Q: What ordered moment has been measured for TbFe2Si2 (for Tb)?
A: 7.9 μB.

Q: What ordered moment has been measured for Cr (approximate value, antiferromagnetic state, for Cr)?
A: 0.4 μB.

Q: What ordered moment has been measured for FeF2 (P42/mnm, for Fe, 23 K)?
A: 4 μB.

Q: What ordered moment has been measured for Mn3Zn0.96N (polycrystal, M_PTE antiferromagnetic, tetragonal, Mn I site, for Mn, 80 K)?
A: 2.44 μB.

Q: What ordered moment has been measured for CeCu2Si2 (spin-density wave, stoichiometric, approximate, for Ce)?
A: 0.1 μB.

Q: What ordered moment has been measured for CrAs (helimagnetic, ambient pressure, for Cr)?
A: 1.7 μB.

Q: What ordered moment has been measured for LuMnO3 (hexagonal YMnO3 type, for Mn)?
A: 3.7 μB.

Task: give the experimental result for MnPt3 (Pm-3m, Cu3Au type, for Pt, 77 K).
Answer: ordered moment 0.17 μB

Task: give the experimental result for Mn (I-43m, α-Mn, third of four inequivalent moments, for Mn).
Answer: ordered moment 0.6 μB

Task: give the experimental result for Cr0.99V0.01 (average moment per atom, spin density wave, for Cr, 77 K).
Answer: ordered moment 0.28 μB

Task: give the experimental result for Ni2MnGa (Fm-3m, L2_1, extrapolated to 0 K, for Ni, 0 K).
Answer: ordered moment 0.24 μB

Q: What ordered moment has been measured for HoVO3 (distorted perovskite, for V, 4.2 K)?
A: 1.12 μB.